Measured properties

SiC (ceramic, 3.1 wt% Al2O3 additive, hot pressed 2100 C, mixed polytypes) by measurement -> Vickers hardness 24 GPa